Measured properties

When I2 (within I2 molecule, for I-I) is measured, the bond length is 2.72 Å.